CdGaInS4 (trigonal, X-ray density) by measurement -> density 4.455 g/cm³
(NH4)3PO4(H2O)3 (P21/c, monoclinic, directly measured density) by measurement -> density 1.42 g/cm³
NaBeSi3O7(OH) (C2/c, eudidymite) by measurement -> density 2.55 g/cm³
Zr(BH4)4 by measurement -> density 1.11 g/cm³
Bi (R-3m, arsenic, X-ray density, 299 K) by measurement -> density 9.8071 g/cm³
PbBr2 (given as specific gravity) by measurement -> density 6.66 g/cm³
CaSiF6 (tetragonal, 291 K) by measurement -> density 2.66 g/cm³
PbCl2 (orthorhombic) by measurement -> density 5.95 g/cm³